Reported measurements

composition	reflectance (lab-measured) [%]
Sb (at 546 nm, native antimony, arsenic type, Rg, maximum reflectance, freshly polished)	65
Cd (at 1000 nm, polished, near-normal incidence)	71
Cu (at 600 nm)	96
Pd (at 4000 nm)	88
W (at 600 nm)	51
Mg (at 9000 nm, smooth surface, 298 K)	93
SiO2 (amorphous, at 2000 nm, smooth surface, 1 mm plate)	4
MnO (at 589 nm, manganosite)	14
Cu (film, at 10000 nm)	99
AgPbCu2Bi5S10 (C2/m, at 580 nm, cupropavonite, R1, minimum for polarized light)	42
Ni (film, at 600 nm, electrolytically deposited, normal incidence)	65
Pb2Ag3Sb3S8 (P21/c, at 400 nm, diaphorite, R2, polished section of natural mineral)	44
Pd (polished ore mineral, visible light, rounded)	70
Fe3O4 (Fd-3m, at 589 nm, magnetite)	21
Ta (at 600 nm, electron-beam melted, polished, rms roughness 0.19 um, 298 K)	40
CuFeS2 (at 540 nm, chalcopyrite, minimum)	35
Ag3AsS3 (at 700 nm, proustite, maximum)	28
Bi6Te2O13 (at 589 nm, pingguite)	13
PtAs2 (Pa-3, at 546 nm, sperrylite)	54
W (at 2000 nm, polished, near-normal incidence (10 deg), in vacuum, 1632 K)	82
FeAsS (at 540 nm, arsenopyrite, maximum)	52
CoAs3 (Im-3, at 580 nm, skutterudite, natural mineral, polished section)	54
Ge (amorphous, at 10600 nm, typical value, varies with preparation, 298 K)	34
GaAs (at 248 nm)	67
Ag5SbSe3.56S0.44 (P212121, at 580 nm, selenostephanite, R1 of anisotropic section)	33
FeS2 (Pa-3, at 470 nm, pyrite)	46
Ag (film, at 600 nm, chemically deposited)	93
Pb9Sb22S42 (P63, at 640 nm, zinkenite, R2, higher of anisotropic pair)	39
Pb6Sb14S27 (zinkenite, white light, natural mineral, mean value)	32
C (P63/mmc, graphite, visible light, in the basal plane)	17
Pb4FeSb6S14 (P21/c, at 580 nm, jamesonite, R2, maximum for polarised light)	39
MnS (alabandite, visible light)	23